Values from experiment

Q: What Young's modulus has been measured for HfO2 (film, ion-beam sputtered, 150 nm on fused silica, nanoindentation)?
A: 116 GPa.

Task: give the experimental result for Te.
Answer: Young's modulus 41 GPa

Q: What Young's modulus has been measured for Al (film, electron-beam evaporated, 0.5 um thick)?
A: 65 GPa.

Q: What Young's modulus has been measured for SiC (ceramic, pressureless-sintered, commercial)?
A: 405 GPa.

Q: What Young's modulus has been measured for Al2O3 (ceramic, dense alumina, approximate)?
A: 380 GPa.

Q: What Young's modulus has been measured for Mo (293 K)?
A: 309 GPa.

Task: give the experimental result for Si3N4 (ceramic, typical engineering ceramic, sintering aids likely).
Answer: Young's modulus 300 GPa

Task: give the experimental result for Nb (Im-3m, bcc, approximate, commercially pure metal, 294 K).
Answer: Young's modulus 110 GPa